Experimental results

compound & method & Grüneisen parameter \\
\hline
Sc (P63/mmc, hcp (α), 298 K) & experiment & 1.2 \\
PbF2 (Fm-3m, fluorite) & experiment & 2.1 \\
CaF2 (345 K) & experiment & 1.9 \\
LiCl & experiment & 1.8 \\
Al (Fm-3m, fcc, lattice part, low-temperature limit (T to 0 K)) & experiment & 2.6 \\
NaI (at normal volume (V/V0 = 1)) & experiment & 1.6 \\
CsBr & experiment & 2 \\
Fe3Al2Si3O12 (Ia-3d, almandine (garnet)) & experiment & 0.9 \\